Experimental results

Measurements on YAlO3 (at 633 nm, greatest principal value) yield a refractive index of 1.9. Measurements on NaCl (at 27300 nm) yield a refractive index of 1.2. Measurements on Ag (at 399.2 nm, 298 K) yield a refractive index of 0.082. By experiment, one obtains for Ag (at 590 nm) a refractive index of 0.12. By experiment, one obtains for CaMg(CO3)2 (R-3, powder, at 589 nm, dolomite, average over orientations) a refractive index of 1.6. Measurements on Cu2Pb5(SO4)3(CO3)(OH)6 (caledonite, red light, middle principal value) yield a refractive index of 1.8. By experiment, one obtains for Ca2SiO4(H2O) (at 589 nm, C2SH (A), greatest principal value) a refractive index of 1.6. By experiment, one obtains for ZnFe2(SO4)4(H2O)14 (P-1, at 589 nm, lishizhenite, least principal value) a refractive index of 1.5. Measurements on CdS yield a refractive index of 2.4. Measurements on Na2Al2Si3O10(H2O)2 (at 589 nm, natrolite, greatest principal value) yield a refractive index of 1.5. Measurements on CaMoO4 (at 435.84 nm, in the basal plane, 292.65 K) yield a refractive index of 2. By experiment, one obtains for SiO2 (at 630 nm, point group 32, in the basal plane) a refractive index of 1.5.